compound	core-level binding energy (experimental) [eV]
Sm(IO3)3 (3d5/2, for Sm)	1086.4
LiNi0.79Co0.1Mn0.1Cr0.01O2 (R-3m, powder, α-NaFeO2 type, 2p3/2, second fitted Ni2+ component, C 1s at 284.6 eV, for Ni)	854.6
Lu (4p1/2, for Lu)	410
BiOBr (powder, tetragonal, Br 3d3/2, for Br)	69
Sn (4s, for Sn)	137.1
Al (2p, metal counterface after sliding wear, for Al)	72.8
Te (film, 3d5/2, 200 nm film, relative to Fermi level, for Te)	573.1
ZnO (film, O 1s, lattice oxygen, C 1s at 284.8 eV, for O, 298 K)	530.1
V (3s, for V)	66.3
Na4CrO4 (Cr 2p level, for Cr)	576.7
NiO (O 1s, average of database entries, for O)	529.6
TiB2 (1s, C 1s at 284.6 eV, for B)	187.42
Fe3O4 (film, Fe 2p, fitted component of mixed oxide scale on steel oxidised at 700 C, for Fe)	709.4
InN (3d3/2, for In)	451.7
SnO2 (Sn 3d5/2, for Sn)	486.6
LiCl (1s, for Li)	56.5
Si (2p, chemically contaminated surface, for Si)	99.5
Pr (3p1/2, for Pr)	1338
Ba0.9Sr0.1MnO3 (powder, 2H hexagonal perovskite, O 1s, lattice oxygen component; minor secondary phases present, for O)	528.9
Tm (5p, unsplit, for Tm)	32
WO3 (film, 4f7/2, in passive film on Ni superalloy, for W)	35.5
Nd2O3 (3d3/2, relative to vacuum level, for Nd)	1012.4
HgS (black, 4f7/2, ref Au 4f7/2 84.0 eV, for Hg)	100.2
Zn (3p1/2, for Zn)	91
Er (4d5/2, multiplet-split, for Er)	167.6
Ca2Mg5Si8O22(OH)2 (tremolite, 2p, for Si)	102.7
Fe3O4 (3s, peak maximum of mixed Fe2+ and Fe3+, for Fe)	93.6
ZrO2 (1s, C 1s set at 284.9 eV, for O)	529.9
Pd (M4 (3d3/2), for Pd)	340
C (graphite, C 1s, sp2 carbon, for C)	284.1
SiO2 (amorphous, film, 2p, for Si)	104
FeSO4 (S 2p, referenced to C 1s = 285.0 eV, for S)	169.6